Measured properties

NaNO3 by measurement -> melting point 308 °C
Al2O3 (ceramic, alumina) by measurement -> melting point 2030 °C
BaBr2 by measurement -> melting point 880 °C
PuI3 by measurement -> melting point 759 °C
MnTe by measurement -> melting point 1167 °C
SeF6 (sublimes below this at 1 atm) by measurement -> melting point -34.7 °C
Li2SO4 (face-centered cubic) by measurement -> melting point 860 °C
Nb5Si3 by measurement -> melting point 2480 °C